Y2S3 exhibits a band gap of about 2.58 eV. For Y2Co17, the band gap is zero. The band gap of Y3Ru4Ge13 is 0 eV, as it is metallic. B4Ru4Y is a metal, with no band gap.